According to lab measurements, Y2Ba4Cu7O15 (approximate value) has a unit cell of c = 50 Å.
In the laboratory, CrSi2 (hexagonal) shows a unit cell of c = 6.366 Å.
According to lab measurements, AsI3 (R-3) has a unit cell of a = 7.215 Å, c = 21.468 Å.
According to lab measurements, Ga (α) has a unit cell of a = 4.516 Å, b = 4.49 Å, c = 7.663 Å.
According to lab measurements, ZnTe (F-43m, sphalerite) has a unit cell of a = 6.089 Å.
In the laboratory, NaF (cF8) shows a unit cell of a = 4.63 Å.
In the laboratory, CrN (carlsbergite) shows a unit cell of a = 4.16 Å.
According to lab measurements, Mo2C (ε-Fe3N type) has a unit cell of a = 3.016 Å, c = 4.75 Å.
In the laboratory, SnO (tetragonal) shows a unit cell of a = 3.802 Å, c = 4.836 Å.
According to lab measurements, IrSi3 (powder, hexagonal IrSi3 type) has a unit cell of a = 4.354 Å, c = 6.628 Å.
According to lab measurements, YAuIn (P-62m, Fe2P type) has a unit cell of a = 7.691 Å, c = 3.909 Å.
In the laboratory, ZrH2 (ε, face-centered tetragonal, face-centered tetragonal cell) shows a unit cell of a = 4.974 Å, c = 4.44 Å.